SnSe0.8Te0.2 has a 0.6 eV gap.

The gap in LaOCuSe amounts to around 2.8 eV.